formula	Pockels coefficient (experimental) [pm/V]
Ba2NaNb5O15 (orthorhombic tungsten bronze, r23)	13
ZnSe (at 550 nm, cubic, -43m, r41, unclamped)	2
ZnS (at 546 nm, cubic (-43m), r41, unclamped)	2
KNbO3 (at 632.8 nm, mm2, r23, unclamped)	6
KH2PO4 (at 656 nm, -42m, r63, unclamped)	-10.5
KH2AsO4 (I-42d, at 546 nm, tetragonal, r63, unclamped, 298 K)	-11
KH2PO4 (at 546 nm, paraelectric, r63, unclamped, 298 K)	10.3
LiTaO3 (at 633 nm, r33, unclamped (low frequency))	30.5
ZnTe (at 633 nm, cubic (-43m), r41)	4.04